Laboratory data

compound	unit cell (experimental)
NbN (fcc)	a = 4.4 Å
Nb3Br8 (powder)	c = 12.93 Å
Gd2S3 (I-43d, γ, Th3P4-defect structure)	a = 8.387 Å
Cu3AsS4 (I-42m, famatinite)	a = 5.29 Å, c = 10.465 Å
Eu6S(BO3)4 (P63mc)	a = 10.588 Å, c = 6.82 Å
K2W6O19 (powder)	a = 7.305 Å, c = 7.631 Å
PbS (Fm-3m, galena, 468 K)	a = 5.957 Å
Mg2Pb (Fm-3m, fluorite type (C1))	a = 6.82 Å
Sm0.5Ca0.5Mn0.9Co0.1O3 (powder, orthorhombic perovskite, 298 K)	a = 5.414 Å, b = 7.553 Å, c = 5.376 Å
MoB2 (P6/mmm, AlB2 type)	a = 3.037 Å, c = 3.058 Å
Pu (α, 294 K)	a = 6.184 Å, b = 4.824 Å, c = 10.973 Å
TlPbAs3S6 (synthetic)	a = 47.39 Å, b = 15.46 Å, c = 5.84 Å
Pa (body-centered tetragonal, 291 K)	a = 3.925 Å, c = 3.241 Å
Fe6.5V11.5O35 (triclinic)	a = 10.209 Å, b = 9.387 Å, c = 6.564 Å
DyBaSrCu3O7	a = 3.802 Å, b = 3.85 Å, c = 11.56 Å
PrOF (Fm-3m, cubic fluorite, slight fluorine excess)	a = 5.644 Å